By experiment, one obtains for BN (F-43m, zincblende, 300 K) an electronic permittivity of 4.46.

Measurements on BN (tetrahedrally coordinated) yield an electronic permittivity of 4.5.

By experiment, one obtains for SiC (P63mc, α) an electronic permittivity of 6.73.

By experiment, one obtains for RbI (Fm-3m, NaCl structure, square of refractive index) an electronic permittivity of 2.63.

Measurements on CsF (Fm-3m, rock salt) yield an electronic permittivity of 2.2.

By experiment, one obtains for ZnO (in the basal plane) an electronic permittivity of 4.

Measurements on LiH (Fm-3m, NaCl type) yield an electronic permittivity of 3.6.

Measurements on GaN (P63mc, wurtzite, in the basal plane, 300 K) yield an electronic permittivity of 5.47.

By experiment, one obtains for Cr2O3 (R-3c, corundum, in the basal plane, 298 K) an electronic permittivity of 5.73.

Measurements on GaP (zincblende) yield an electronic permittivity of 9.1.

Measurements on La2S3 (I-43d, γ, Th3P4-defect structure) yield an electronic permittivity of 7.

By experiment, one obtains for ZnIn2S4 (uniaxial (non-spinel) modification, in the basal plane, 300 K) an electronic permittivity of 6.

By experiment, one obtains for LiF (squared refractive index extrapolated from visible to infinite wavelength) an electronic permittivity of 1.91.

Measurements on CuInSe2 (I-42d, chalcopyrite, 300 K) yield an electronic permittivity of 8.1.

By experiment, one obtains for NaCl an electronic permittivity of 2.31.

Measurements on PbF2 yield an electronic permittivity of 3.08.

Measurements on Al2SiO5 (sillimanite, optical frequencies, along b) yield an electronic permittivity of 2.79.

By experiment, one obtains for LiI (Fm-3m, NaCl type) an electronic permittivity of 3.8.

Measurements on CdSe yield an electronic permittivity of 6.4.

By experiment, one obtains for AlN (P63mc, wurtzite, in the basal plane) an electronic permittivity of 4.4.

By experiment, one obtains for CdSnAs2 (I-42d, chalcopyrite, in the basal plane) an electronic permittivity of 13.69.

Measurements on LiNbO3 (along a, 298 K) yield an electronic permittivity of 4.98.

By experiment, one obtains for NaF (square of refractive index) an electronic permittivity of 1.7.

By experiment, one obtains for Te3Cl2 an electronic permittivity of 6.